Reported measurements

## Pr (low reliability)
Measured results
shear modulus: 13.5 GPa

## Mn46.6Cu53.4 (polycrystal, 293 K)
Measured results
shear modulus: 42 GPa

## NaF (Hill average of single-crystal elastic constants, 298 K)
Measured results
shear modulus: 31.3 GPa

## Ni (cubic, 298 K)
Measured results
shear modulus: 81.03 GPa

## ZnS (P63mc, wurtzite, isotropic average, 298 K)
Measured results
shear modulus: 33.3 GPa

## Ag (treated as isotropic solid)
Measured results
shear modulus: 33.8 GPa

## Al (291 K)
Measured results
shear modulus: 27 GPa

## Se (amorphous)
Measured results
shear modulus: 3.7 GPa

## Ru (0 K)
Measured results
shear modulus: 191.2 GPa

## KF
Measured results
shear modulus: 16.4 GPa

## SiO2 (C2/c, coesite, 298 K)
Measured results
shear modulus: 61.6 GPa

## Ag (cubic, isotropic average, 298 K)
Measured results
shear modulus: 29.2 GPa

## SrO (Fm-3m, rock salt, Hill average from single-crystal constants, 298 K)
Measured results
shear modulus: 58.69 GPa

## Pb (representative value)
Measured results
shear modulus: 5 GPa

## ZrC
Measured results
shear modulus: 164.5 GPa

## SiC (ceramic)
Measured results
shear modulus: 190 GPa

## Ca50Mg20Cu30 (amorphous)
Measured results
shear modulus: 12.6 GPa

## Y3Fe5O12
Measured results
shear modulus: 78 GPa

## Al2O3 (R-3c, ceramic, corundum, 99.9% pure, 1-6 um grains)
Measured results
shear modulus: 158 GPa

## Al2O3 (ceramic)
Measured results
shear modulus: 167 GPa

## Sr
Measured results
shear modulus: 6.03 GPa

## Ca5(PO4)3OH (powder, apatite, natural mineral, isotropic compact, extrapolated from high pressure to full density)
Measured results
shear modulus: 44.5 GPa

## Mg1.8Fe0.2SiO4 (Imma, wadsleyite, anhydrous)
Measured results
shear modulus: 106 GPa

## NbC0.964 (ceramic, hot-pressed, 8% porosity, adjusted to zero porosity, 298 K)
Measured results
shear modulus: 200 GPa

## Cu (approximate typical value)
Measured results
shear modulus: 44 GPa

## GeO2 (amorphous, glass, listed for glass transition range)
Measured results
shear modulus: 18.7 GPa

## NiAl (Pm-3m, polycrystal, B2, 298 K)
Measured results
shear modulus: 71.5 GPa

## Mg
Measured results
shear modulus: 15.6 GPa

## ZrB2 (P6/mmm, ceramic, >95% dense)
Measured results
shear modulus: 220 GPa

## Cr2TiAlC2 (ceramic)
Measured results
shear modulus: 133 GPa

## HfB2 (ceramic, fully dense single-phase, approximate)
Measured results
shear modulus: 230 GPa

## Sn3N4 (Fd-3m, γ, spinel)
Measured results
shear modulus: 64 GPa